Values from experiment

Researchers measured Tb2.5Er0.5Fe5O12 (Ia-3d, garnet) and found that its magnetic order is ferrimagnetic.

Researchers measured Rb2MnF4 and found that its magnetic order is antiferromagnetic.